Laboratory data

[measured] TaC (Fm-3m, NaCl type): resistivity = 20 μΩ cm
[measured] Ti4O7 (Magnéli, 298 K): resistivity = 630 μΩ cm
[measured] Cu0.67Zn0.24Al0.09 (Cu-25.9Zn-4.0Al by weight): resistivity = 9 μΩ cm
[measured] Ta (1273 K): resistivity = 54 μΩ cm
[measured] Co (printed as conductivity, 298 K): resistivity = 5.26 μΩ cm
[measured] Cu0.530Ni0.470 (nominal composition, converted from wt%): resistivity = 49.87 μΩ cm
[measured] As (conductivity, measured relative to hard silver, 373 K): resistivity = 50.3 μΩ cm
[measured] Sn (β, along c, 298 K): resistivity = 14.3 μΩ cm
[measured] Ni (99.8% purity, 293 K): resistivity = 8 μΩ cm
[measured] Ni2Si (film, typical value for thermally formed silicide): resistivity = 25 μΩ cm
[measured] Na (electrical conductivity, 293 K): resistivity = 4.76 μΩ cm
[measured] Al0.989Mg0.011 (alloy, 99 wt% Al, 293 K): resistivity = 3.18 μΩ cm